Measured properties

compound, source, cohesive energy [kJ/mol]
Na, measured, 110
"Np (atomization enthalpy at 298 K, not 0 K, 298 K)", measured, 465
"Mn (standard enthalpy of atomization at 298 K, 298 K)", measured, 284
"Er (enthalpy of atomization from standard state, 298 K)", measured, 317
"Dy (enthalpy of atomisation at 298 K, 298 K)", measured, 290
"MgCl2 (enthalpy of atomisation at 298 K, 298 K)", measured, 1030
"Re (P63/mmc, hcp)", measured, 779
Hf (sublimation enthalpy), measured, 619
"Pb (standard enthalpy of atomisation, 298 K)", measured, 195
"Ta (enthalpy of atomisation at 298 K, 298 K)", measured, 787
"Rb (standard atomisation enthalpy at 298 K, 298.15 K)", measured, 86
Ga (enthalpy of atomization), measured, 277
"Sm (atomization enthalpy at 298 K, not 0 K, 298 K)", measured, 207
"Ti (atomisation enthalpy at 298 K, from standard state, 298 K)", measured, 471
Zn (standard enthalpy of atomisation), measured, 130
Fe (standard enthalpy of atomization), measured, 416
La (heat of sublimation), measured, 430
W (sublimation enthalpy to gas), measured, 845
MgCO3 (standard enthalpy of atomization), measured, 2720
"Pd (enthalpy of atomization at 298.15 K, 298.15 K)", measured, 378
Li (sublimation enthalpy), measured, 159
"Na (enthalpy of atomisation at 25 C, 298 K)", measured, 108
"Al (atomization enthalpy at 298 K, 298 K)", measured, 326
"Na (standard enthalpy of atomisation, 298 K)", measured, 109
"Pd (heat of sublimation at 25 C, 298 K)", measured, 390
Li (enthalpy of sublimation to atoms), measured, 162
"Ar (fcc, extrapolated to 0 K and zero pressure, 0 K)", measured, 7.7
"C (graphite, enthalpy of atomization from standard state, 298 K)", measured, 715
"Sm (sublimation enthalpy at 25 C, 298 K)", measured, 207
"Y (atomisation enthalpy at 298 K, 298 K)", measured, 421
"Al (heat of atomization at 298 K, 298 K)", measured, 314
Si (enthalpy of atomization), measured, 440